Measured properties

[lab-measured] Np (β): unit cell = a = 4.897 Å, c = 3.388 Å
[lab-measured] Na2.4U1.6F8.8 (Fm-3m, α, disordered fluorite type): unit cell = a = 5.601 Å
[lab-measured] YRh2Si2 (polycrystal, tetragonal cell): unit cell = a = 4.033 Å, c = 9.917 Å
[lab-measured] Cu2MnGeS4 (orthorhombic): unit cell = a = 7.62 Å
[lab-measured] NH4NO3 (P-421m, G0_9 tetragonal, phase stable 84.2 to 125.2 C): unit cell = a = 5.76 Å
[lab-measured] Sm(OH)2Cl (1s monoclinic): unit cell = b = 3.812 Å
[lab-measured] MnS (α, face-centred cubic): unit cell = a = 5.224 Å
[lab-measured] Eu2GeS4 (monoclinic): unit cell = a = 6.7 Å
[lab-measured] NbC (face-centered cubic, grains in sintered diamond-Nb composite): unit cell = a = 4.47 Å
[lab-measured] LaI3 (orthorhombic): unit cell = a = 4.37 Å, b = 14.01 Å, c = 10.04 Å
[lab-measured] NaCd(H2O)2BP2O8(H2O)0.8 (hexagonal): unit cell = a = 9.713 Å, c = 16.136 Å
[lab-measured] Co0.7Ni0.3 (Fm-3m, fcc): unit cell = a = 3.53 Å
[lab-measured] Ni75Al19Nb6 (Pm-3m, L1_2, homogenized and aged, 293 K): unit cell = a = 3.596 Å
[lab-measured] Mo6S6I2: unit cell = a = 9.64 Å, c = 10.44 Å
[lab-measured] MnS2 (Pa-3, C2 (pyrite type)): unit cell = a = 6.096 Å
[lab-measured] LiNH4MoO4(H2O): unit cell = a = 7.865 Å, b = 10.88 Å, c = 12.956 Å